As measured, NbS3 (type I, triclinic, subcell; true cell has doubled b) is found to have a unit cell of b = 3.365 Å.
Co (P63/mmc, α (ε), close-packed hexagonal, 298 K) was studied experimentally, and its unit cell equals a = 2.501 Å, c = 4.066 Å.
As measured, Li4.1Al0.1Si0.9S4 (high-temperature cubic) is found to have a unit cell of a = 10.063 Å.
As measured, CeVO3 is found to have a unit cell of a = 5.541 Å, b = 5.541 Å, c = 7.807 Å.